Measured properties

According to lab measurements, Pr (dhcp) has a linear thermal expansion coefficient of 6.7 10⁻⁶/K.